Laboratory data

| compound | unit cell, experimental |
|---|---|
| CeS2 (P4/nmm, tetragonal (pseudocubic)) | a = 4.09 Å |
| Ni3Al (Pm-3m, L1_2) | a = 3.56 Å |
| Ca2Al2.7Fe0.3Si3O12(OH) (epidote) | a = 8.879 Å, b = 5.603 Å, c = 10.151 Å |
| Br (orthorhombic) | a = 6.72 Å |
| NaNO3 (soda niter) | a = 5.07 Å, c = 16.81 Å |
| Pb9Sb8S21 (semseyite) | a = 13.627 Å |
| P (Hittorf's (violet, monoclinic)) | a = 9.21 Å, b = 9.15 Å, c = 22.59 Å |
| PbBi4Se1.4Te5.6 (trigonal, annealed at 500 C and quenched) | a = 4.365 Å, c = 23.79 Å |
| VC0.593O0.242 (formula from chemical analysis) | a = 4.136 Å |
| NaOCN (R-3m, F5_1 type) | a = 3.59 Å, c = 15.13 Å |
| Er2Fe11Al6 (Th2Zn17 type) | a = 8.79 Å, c = 12.68 Å |
| Tm3Sc2Al3O12 (Ia-3d) | a = 12.22 Å |
| Ni3S2 (heazelwoodite) | a = 5.746 Å, c = 7.134 Å |
| DyCo3H1.75 (R-3m, powder, PuNi3 type) | a = 4.988 Å, c = 26.8 Å |
| KNbO3 (tetragonal perovskite) | a = 3.997 Å |
| FeCO3 (R-3c, siderite) | a = 4.688 Å, c = 15.375 Å |
| Fe3Zn10 (Γ) | a = 8.974 Å |
| Nb4Ni2O (Fd-3m, eta (filled Ti2Ni type)) | a = 11.58 Å |
| RuSc (Pm-3m, CsCl type) | a = 3.203 Å |
| La0.7Sr0.3MnO3 (film, pseudocubic, out-of-plane, 1150 A film strained on (100) LaAlO3) | c = 3.91 Å |
| PbS (Fm-3m, film, cubic, DO3 type, nanostructured film, about 40 nm coherent scattering regions) | a = 5.934 Å |
| CuNa2(PO3)4 (monoclinic) | a = 9.398 Å, b = 13.3 Å, c = 7.717 Å |
| Y2Ba5Cu7O15 (oxygen content 15-δ) | a = 3.832 Å, b = 3.851 Å, c = 28.683 Å |
| ZrO2 (monoclinic) | a = 5.156 Å, b = 5.191 Å, c = 5.304 Å |
| VSe2 (P-3m1, 1T) | a = 3.35 Å, c = 6.12 Å |
| TbMn1.5Ni3.5 (F-43m, AuBe5 type) | a = 7.02 Å |
| Zr5Ge3 (P63/mcm, D8_8) | a = 7.99 Å, c = 5.59 Å |
| Fe4N (ordered fcc) | a = 3.791 Å |
| Cu2GeSe3 (diamond-like) | a = 5.58 Å, c = 10.96 Å |
| PtSn2 (Fm-3m, fluorite type (C1), 298 K) | a = 6.43 Å |
| Tl2ZrTe3 (cubic) | a = 19.118 Å |
| Li1.5Fe0.5Ti1.5(PO4)3 (R-3c, powder, Nasicon type, 298 K) | a = 8.545 Å, c = 20.877 Å |